Values from experiment

formula & method & reflectance [%] \\
\hline
Ni3S4 (Fd-3m, at 700 nm, natural mineral, polished section) & experiment & 54 \\
Ru (at 404 nm, electropolished) & experiment & 72 \\
PbTe (Fm-3m, at 527 nm, altaite, polished section) & experiment & 70 \\
Au (at 4830 nm) & experiment & 97 \\
Ni (film, at 650 nm, freshly evaporated) & experiment & 66 \\
Ni (film, at 700 nm, electrolytically deposited) & experiment & 69 \\
Cr (at 656 nm) & experiment & 70 \\
Ag2ZnSnS4 (at 420 nm, pirquitasite, R2, natural Fe-bearing grain) & experiment & 22 \\